Experimental results

MoO3 by measurement -> heat of fusion 52.3 kJ/mol
I2 by measurement -> heat of fusion 15.7 kJ/mol
B2O3 by measurement -> heat of fusion 23 kJ/mol
PbCl2 (orthorhombic) by measurement -> heat of fusion 21.9 kJ/mol
SnBr4 by measurement -> heat of fusion 12 kJ/mol
LiNO2 by measurement -> heat of fusion 17.1 kJ/mol
BeAl2O4 (chrysoberyl) by measurement -> heat of fusion 170 kJ/mol
WOCl4 (I4) by measurement -> heat of fusion 45.4 kJ/mol
N2O (solid) by measurement -> heat of fusion 6.5 kJ/mol
V by measurement -> heat of fusion 21.5 kJ/mol
CaF2 (fluorite) by measurement -> heat of fusion 29.7 kJ/mol
KCN (I, derived from phase diagrams) by measurement -> heat of fusion 14.644 kJ/mol